Task: give the experimental result for MnSi1.72 (along [100], 573 K).
Answer: thermal conductivity 0.037 W/(cm K)

Q: What thermal conductivity has been measured for SiC (P63mc, 5e+15 carriers per cm³, 4H, n-type, in the basal plane, 298 K)?
A: 4.8 W/(cm K).

Task: give the experimental result for SnO2 (ceramic, 98 wt% SnO2, bulk density 6.5 g/cm3, 361.6 K).
Answer: thermal conductivity 0.269 W/(cm K)

Task: give the experimental result for NiTi.
Answer: thermal conductivity 0.18 W/(cm K)

Q: What thermal conductivity has been measured for Fe (194 K)?
A: 0.89 W/(cm K).

Task: give the experimental result for Fe0.65Ni0.35 (293 K).
Answer: thermal conductivity 0.16 W/(cm K)

Task: give the experimental result for CsI (227 K).
Answer: thermal conductivity 0.014 W/(cm K)

Task: give the experimental result for Th0.736U0.264O2 (solid solution, 384.2 K).
Answer: thermal conductivity 0.051 W/(cm K)

Task: give the experimental result for Ca0.099Ba0.901TiO3 (specimen density 5.6 g/cm3, 347.7 K).
Answer: thermal conductivity 0.0335 W/(cm K)

Task: give the experimental result for Ga0.3In0.7Sb (polycrystal, 300 K).
Answer: thermal conductivity 0.06 W/(cm K)

Q: What thermal conductivity has been measured for ZrC0.75 (ceramic, sintered, carbon-deficient, 298.2 K)?
A: 0.11 W/(cm K).

Task: give the experimental result for BN (polycrystal, hexagonal, pyrolytic BN, along a, 1173 K).
Answer: thermal conductivity 0.437 W/(cm K)

Q: What thermal conductivity has been measured for Al2O3 (ceramic, α, 99.5% pure, 98% dense, 1000 K)?
A: 0.0785 W/(cm K).

Task: give the experimental result for Cr (bcc, 298 K).
Answer: thermal conductivity 0.87 W/(cm K)

Q: What thermal conductivity has been measured for Ni (high-purity, 600 K)?
A: 0.656 W/(cm K).

Task: give the experimental result for C (diamond, CVD grown).
Answer: thermal conductivity 24 W/(cm K)

Q: What thermal conductivity has been measured for Si (Fd-3m, diamond, 300 K)?
A: 1.45 W/(cm K).

Q: What thermal conductivity has been measured for Zr0.838Y0.162O1.919 (ceramic, second similar specimen, corrected to zero porosity, 922.1 K)?
A: 0.0157 W/(cm K).

Task: give the experimental result for ZrN (ceramic, pressed and sintered, density 6.84 g/cm3, 745.4 K).
Answer: thermal conductivity 0.107 W/(cm K)

Task: give the experimental result for Al2O3 (ceramic, 99.5% purity alumina).
Answer: thermal conductivity 0.31 W/(cm K)

Q: What thermal conductivity has been measured for Si (at high temperature, not room temperature)?
A: 0.21 W/(cm K).

Task: give the experimental result for ZrO2 (ceramic, 8-10% porosity, slip-cast and fired, 369.2 K).
Answer: thermal conductivity 0.0163 W/(cm K)

Task: give the experimental result for InSb (doped, resistivity 0.0005 ohm cm).
Answer: thermal conductivity 0.17 W/(cm K)

Task: give the experimental result for BaTiO3 (orthorhombic, along [100], 200 K).
Answer: thermal conductivity 0.058 W/(cm K)

Q: What thermal conductivity has been measured for Mo (2000 K)?
A: 0.95 W/(cm K).

Task: give the experimental result for C (Fd-3m, diamond, Type I, 100 K).
Answer: thermal conductivity 29.7 W/(cm K)

Task: give the experimental result for KCr(SO4)2(H2O)12 (along [100], 0.218 K).
Answer: thermal conductivity 0.000552 W/(cm K)

Q: What thermal conductivity has been measured for Y2O3 (ceramic, corrected to zero porosity, 1366.5 K)?
A: 0.0286 W/(cm K).

Q: What thermal conductivity has been measured for C (graphite, pyrolytic graphite, in the basal plane, 100 K)?
A: 49.7 W/(cm K).

Task: give the experimental result for KH2PO4 (tetragonal, in the basal plane, 347.2 K).
Answer: thermal conductivity 0.0176 W/(cm K)

Task: give the experimental result for Al2O3 (specimen density and purity not shown, 873.2 K).
Answer: thermal conductivity 0.0669 W/(cm K)

Q: What thermal conductivity has been measured for PtSb2 (p-type sample, intrinsic range, 300 K)?
A: 0.39 W/(cm K).